Values from experiment

compound, source, zone-centre LO phonon [cm⁻¹]
"CsCl (Pm-3m, CsCl type)", experimental, 165
"ZnSe (film, 40 nm MBE film on GaAs(110))", experimental, 252.3
PbTe (unscreened LO frequency), experimental, 114
"NaF (Fm-3m, NaCl type)", experimental, 422